In the laboratory, TiN shows a shear modulus of 176.2 GPa.